HgSb4S8 is a semiconductor with a band gap of 1.68 eV. What is the band gap of PbSb2S4? It is approximately 1.13 eV.